Experimental results

composition, source, bond length [Å]
"AlN (P63mc, wurtzite, three equivalent bonds, not the c-axis bond, for Al-N)", measured, 1.9
"Be (to 6 neighbours in adjacent layers, for Be-Be, 298 K)", measured, 2.2
"Ni5SnB2O10 (Pnma, B(1) site, one of three distances, for B-O)", measured, 1.4
"In (tetragonal, 4 nearest neighbours, for In-In)", measured, 3.2